Reported measurements

formula	longitudinal speed of sound (experimental) [km/s]
RbBr (Fm-3m, polycrystal, B1)	2.6
B4C (ceramic)	14
BP (F-43m, zincblende, along [111])	11
Mg1.86Fe0.14SiO4 (olivine, natural crystal, Fo93)	8.4